Measured properties

By experiment, one obtains for KClO4 (298 K) a heat capacity of 110 J/(mol K).